{"formula": "Er (enthalpy of atomization at 298 K, from standard state, 298 K)", "source": "measured", "cohesive energy [kJ/mol]": 317}
{"formula": "S (atomisation enthalpy)", "source": "measured", "cohesive energy [kJ/mol]": 279}